In the laboratory, CaO (600 K) shows an elastic constant C44 of 77.94 GPa. According to lab measurements, V (cubic, 300 K) has an elastic constant C44 of 42.55 GPa.